Measurements on CuZn yield a melting point of 1175 K. Measurements on PbBr2 (I) yield a melting point of 643.1 K. By experiment, one obtains for K (Im-3m, bcc) a melting point of 335.2 K. By experiment, one obtains for NdBr2 a melting point of 998.15 K. By experiment, one obtains for Rb2O (hexagonal) a melting point of 778 K. Measurements on GeO2 (crystal I) yield a melting point of 1388 K. By experiment, one obtains for HgBr2 a melting point of 501 K. Measurements on CaAl2Si2O8 yield a melting point of 1826 K. Measurements on TiO1.985 (rutile, oxygen-deficient, in 0.25 atm oxygen) yield a melting point of 2133 K. Measurements on Nd2O3 yield a melting point of 2593 K. Measurements on CuAlTe2 yield a melting point of 1163 K. Measurements on CdSe (P63mc, wurtzite) yield a melting point of 1514 K. By experiment, one obtains for (Sr0.7Ce0.7Nd0.7)(Ti2.2Al0.8)O9 (perovskite, nominal composition, trace Al2Ti7O15) a melting point of 1613 K. By experiment, one obtains for CoPt a melting point of 1773 K. Measurements on ICN yield a melting point of 419.7 K. Measurements on SrAgP3O9 (incongruent) yield a melting point of 926 K. Measurements on Y2Te3 (cubic, column does not distinguish melting from decomposition) yield a melting point of 1798 K. Measurements on P (α) yield a melting point of 317.3 K. By experiment, one obtains for HfC (congruent maximum, at carbon fraction 0.485) a melting point of 4200 K. Measurements on YPO4 yield a melting point of 2253 K. Measurements on TiBe12 (hexagonal) yield a melting point of 1866 K. By experiment, one obtains for Al23O27N5 (ceramic, spinel) a melting point of 2425 K. By experiment, one obtains for Sb (gray metallic, rhombohedral) a melting point of 903.9 K. By experiment, one obtains for InHg6 a melting point of 257.5 K.